Measured properties

[experimental] KCrS2 (F5_1): unit cell = a = 3.62 Å, c = 21.16 Å
[experimental] Cs2Te2O5: unit cell = a = 12.102 Å, b = 12.092 Å, c = 10.76 Å